- KPrSiSe4 (monoclinic, calculated from X-ray cell): density (lab-measured) 4.4 g/cm³
- Cu3(SO3)2(H2O)2 (Chevreul's salt): density (lab-measured) 3.6 g/cm³